Laboratory data

In the laboratory, Cu0.41Zn0.59 (γ, chemical interdiffusion coefficient, for Zn, 648 to 923 K) shows an activation energy of diffusion of 98 kJ/mol.